| formula | defect level above the valence band [eV], measured |
|---|---|
| Cu2O (for Cu vacancy) | 0.25 |
| Si (charge transition 0/+, for divacancy) | 0.19 |
| InP (attributed to Cu- ion, seen in Cr-doped samples, for Cu) | 0.33 |
| SiC (P63mc, 6H, acceptor, deep Be on Si site with adjacent C vacancy, for Be) | 0.6 |
| GaP (acceptor, neutral to singly ionized (0/-), substitutional Ga site, for Mn) | 0.4 |
| Si (acceptor, first level (0/-), substitutional, thermal activation energy, for Zn) | 0.31 |
| NiO (empty state induced by Li substituting for Ni (hole doping), for Li) | 1.2 |
| CdTe (acceptor, second ionisation level (-/2-), for Cd vacancy) | 0.43 |
| GaAs (acceptor, for Mn, 77 to 300 K) | 0.1 |
| Si (donor, for W) | 0.35 |
| GaP (acceptor, neutral to singly ionized, substitutional metal site, for Cu) | 0.5 |
| Si (double acceptor, substitutional, sensitizing center, hole ionization energy, for Zn) | 0.6 |
| GaN (acceptor, approximate, from broad PL band assuming conduction band to acceptor recombination, for Be) | 1.1 |
| Si (donor, for Ag) | 0.405 |
| SiC (P63mc, 6H, acceptor, for Al) | 0.27 |
| GaAs (F-43m, zincblende, acceptor, for Cu) | 0.15 |
| GaN (deep acceptor, singly negative (V_Ga-2O_N)1-, Coulomb term neglected, for Ga vacancy-two oxygen complex, 298 K) | 0.55 |
| Si (acceptor, 7.00e14 cm-3 B, for B) | 0.045 |
| Si (dominant level in p-type, for Ag) | 0.32 |
| Si (acceptor, atomic configuration uncertain, for Ni) | 0.22 |
| Ge (acceptor, for Zn, 300 K) | 0.03 |
| Ge (acceptor, for Al) | 0.01 |
| GaAs (acceptor, for Ag) | 0.238 |
| ZnSe (single acceptor (0/-), optical value, for Cr) | 2.24 |
| Si (hole trap, for FeV2 complex (Fe, divacancy)) | 0.29 |
| GaAs (acceptor, neutral to singly ionized, substitutional metal site, for Cu) | 0.14 |
| CdS (sensitising centre (class II), approximate, for Cd vacancy) | 1.1 |
| InSb (acceptor, lower of two levels, for Cu) | 0.023 |
| GaAs (acceptor, bulk material, for Ni) | 0.38 |
| C (diamond, acceptor, for B) | 0.4 |
| Si (+/++ transition, emission activation energy, for tin-vacancy pair) | 0.07 |
| Hg0.61Cd0.39Te (Cu-related trap in Cu-doped sample, for Cu) | 0.15 |